Measured properties

When Si (for P, 1373 K) is measured, the diffusion coefficient is 6.5e-13 cm²/s.

When Cr9.5Ni20.4Co70 (fcc, ternary interdiffusion, main coefficient, Co as solvent, solvent-fixed frame, for Ni, 1573 K) is measured, the diffusion coefficient is 2.3e-10 cm²/s.

When La0.5Sr0.5MnO3 (perovskite, tracer, oxygen-nonstoichiometric O3-x, for O, 973 K) is measured, the diffusion coefficient is 2e-15 cm²/s.

Researchers measured Si (for B, 1373 K) and found that its diffusion coefficient is 1.5e-13 cm²/s.